[measured] RbBr (300 K): static permittivity = 4.884
[measured] C (Fd-3m, film, diamond, high-quality CVD film): static permittivity = 5.6
[measured] C (Fd-3m, diamond): static permittivity = 5.5
[measured] Gd2O3 (amorphous): static permittivity = 12
[measured] KI (low temperature): static permittivity = 4.68
[measured] Pb0.99La0.01(Zr0.53Ti0.47)0.9975O3 (ceramic, partially poled, stressed wafer with one side chemically reduced): static permittivity = 1210
[measured] MgO (periclase, at 1 MHz): static permittivity = 9.7
[measured] ZnSe (unclamped): static permittivity = 9.1
[measured] CaIn0.5Ta0.5O3 (ceramic, microwave frequency): static permittivity = 24
[measured] Al2O3 (R-3c, α, corundum, at 1 MHz): static permittivity = 9.5
[measured] BaZr0.25Ti0.75O3 (film, perovskite, zero field, low frequency, polycrystalline film on Pt/Ti/SiO2/Si, 298 K): static permittivity = 507
[measured] SrBi2Ta2O9 (ceramic, densified ceramic, sintered with excess Bi2O3, 298 K): static permittivity = 135